Values from experiment

Cu (293 K) | measured | thermal conductivity 397.5 W/(m K)
ZrC (95% dense, 803 K) | measured | thermal conductivity 31.4 W/(m K)
NaOH (smoothed by polynomial fit, 592 K) | measured | thermal conductivity 0.92 W/(m K)
Mo (273 K) | measured | thermal conductivity 124.6 W/(m K)
SnSe (lattice part, undoped, along b, 700 K) | measured | thermal conductivity 1 W/(m K)
AlN (ceramic, solid-phase sintered) | measured | thermal conductivity 70 W/(m K)
Fe (99.99%, annealed, 300 K) | measured | thermal conductivity 80 W/(m K)
Cu (solid at melting point, 1358 K) | measured | thermal conductivity 320 W/(m K)
Al2O3 (ceramic, sintered grade, density 3.9 g/cm3) | measured | thermal conductivity 29.1 W/(m K)
MgAl2O4 (ceramic, 99.8% pure, 293 K) | measured | thermal conductivity 14 W/(m K)
TiO0.83 (1073 K) | measured | thermal conductivity 7.5 W/(m K)
Cu (commercially pure metal, 293 K) | measured | thermal conductivity 397 W/(m K)
KY3F10 (Fm-3m, cubic, 300 K) | measured | thermal conductivity 3 W/(m K)
CeO2 (cubic) | measured | thermal conductivity 12.1 W/(m K)
Yb0.45Y2.55Al5O12 (152 K) | measured | thermal conductivity 11.3 W/(m K)
Al2O3 (sapphire, 1273 K) | measured | thermal conductivity 7.95 W/(m K)